formula	defect level above the valence band (measured) [meV]
ZnO (film, acceptor, P-implanted film annealed at 750 C, for P)	121